Reported measurements

compound, source, Curie temperature [K]
Ca2MnReO6 (perovskite), measured, 110
Fe0.856Zn0.144 (solid solution), measured, 957
Nd3Co11B4 (P6/mmm), measured, 350
PrOs2Si2, measured, 13
CrTe0.5Sb0.5 (approximate), measured, 220
"Fe3O4 (Fd-3m, magnetite, inverse spinel)", measured, 848
"MnFe2O4 (Fd-3m, spinel, about 20% inverse)", measured, 573
SrFe12O19 (M-type hexagonal ferrite), measured, 735